Researchers measured Fe3O4 (film, at 546 nm, magnetite) and found that its extinction coefficient is 0.3.
When Sb (at 656 nm, bulk metal) is measured, the extinction coefficient is 4.4.
When NiSi (film, at 1549.8 nm, polycrystalline film) is measured, the extinction coefficient is 4.7.
Researchers measured Fe (at 4762 nm) and found that its extinction coefficient is 16.
When Al (film, at 800 nm, unannealed film, 89% dense, 295 K) is measured, the extinction coefficient is 6.
When Ni (at 484 nm, 298 K) is measured, the extinction coefficient is 3.1.
Researchers measured Sb2S3 (at 589 nm, stibnite, orange light, near D line, along c) and found that its extinction coefficient is 0.64.
Researchers measured Pb (at 800 nm) and found that its extinction coefficient is 4.2.
Researchers measured TiO2 (film, at 640 nm, 140 nm thick, substrate at room temperature) and found that its extinction coefficient is 0.003.
When Pd (at 20000 nm) is measured, the extinction coefficient is 70.
When GaP (at 6500 nm) is measured, the extinction coefficient is 0.00043.
When Au (film, at 397 nm) is measured, the extinction coefficient is 2.
When HfO2 (film, at 303.3 nm) is measured, the extinction coefficient is 0.0048.
Researchers measured V2O5 (film, at 1000 nm, sol-gel, sol synthesized at 55 °C, annealed 320 °C) and found that its extinction coefficient is 0.014.
Researchers measured In0.53Ga0.47As (film, at 632.8 nm) and found that its extinction coefficient is 0.47.
Researchers measured Al (at 633 nm) and found that its extinction coefficient is 7.